Laboratory data

SiO2 | measured | melting point 1721 °C
BaGa2GeS6 (trigonal, congruent) | measured | melting point 941 °C
Fe2Nb (ε, congruent) | measured | melting point 1655 °C
Cs2ThF6 (β) | measured | melting point 869 °C
B4H10 | measured | melting point -121 °C
Al(NO3)3(H2O)9 | measured | melting point 73 °C
Ti2Ni | measured | melting point 984 °C
CrCl3(H2O)6 (monoclinic, [Cr(H2O)4Cl2]Cl.2H2O isomer) | measured | melting point 83 °C